{"formula": "Na (bcc, for Na-Na, 293 K)", "source": "lab-measured", "bond length [Å]": 3.715}
{"formula": "RbSn2Br5 (shortest of four Sn-X bonds, for Sn-Br)", "source": "lab-measured", "bond length [Å]": 2.76}
{"formula": "LiHSeO4 (O acting as double H-bond acceptor, for Se-O)", "source": "lab-measured", "bond length [Å]": 1.626}
{"formula": "Na2Si2O5 (β, average, bridging O (Si-O-Si), for Si-O)", "source": "lab-measured", "bond length [Å]": 1.64}
{"formula": "PdAs2 (pyrite type, for As-As, 298 K)", "source": "lab-measured", "bond length [Å]": 2.426}
{"formula": "Ca0.871Mg0.129CO3 (R-3c, calcite, biogenic magnesian calcite, for C-O)", "source": "lab-measured", "bond length [Å]": 1.277}
{"formula": "Zn5(OH)8(NO3)2(H2O)2 (C2/m, within nitrate group, for N-O)", "source": "lab-measured", "bond length [Å]": 1.277}
{"formula": "CaCuP2O7 (P21/c, for Cu-O)", "source": "lab-measured", "bond length [Å]": 1.922}
{"formula": "KFeF3 (for Fe-F)", "source": "lab-measured", "bond length [Å]": 2.06}
{"formula": "Al2SiO5 (kyanite, mean over the six bonds of site Al2, for Al-O)", "source": "lab-measured", "bond length [Å]": 1.913}
{"formula": "HoBa2Cu3O7 (Pmmm, orthorhombic, rare earth to O(3) bond, for Ho-O)", "source": "lab-measured", "bond length [Å]": 2.391}
{"formula": "BN (cubic, for B-N)", "source": "lab-measured", "bond length [Å]": 1.565}